Laboratory data

| formula | static permittivity, lab-measured |
|---|---|
| BaTiO3 (constant stress, along poling, along c) | 1900 |
| BaTiO3 (ceramic, tetragonal, at 1 kHz, ~99% dense, 200 nm grain size) | 3700 |
| Bi12SiO20 | 55 |
| GdScO3 (amorphous, film, approximate; e-gun evaporated on n-Ge(100) at 300°C) | 23 |
| Ba3ZnTa2O9 (ceramic, complex perovskite, microwave frequency) | 30 |
| PbS (approximate value) | 161 |
| Nb2O5 (film, anodic oxide) | 44 |
| NaClO3 | 5.28 |